Values from experiment

In the laboratory, LiMnP (P4/nmm, LiMnP type, for Mn-Mn) shows a bond length of 2.92 Å. In the laboratory, CuBr (tetrahedrally coordinated structure, for Cu-Br) shows a bond length of 2.46 Å. In the laboratory, La4Re2O10 (fluorite type, within Re2 metal-metal bonded unit, for Re-Re) shows a bond length of 2.259 Å. In the laboratory, Li6MoN4 (P42/nmc, fluorite-derived, Li(1) site, mean over 4 neighbours, for Li-N) shows a bond length of 2.13 Å.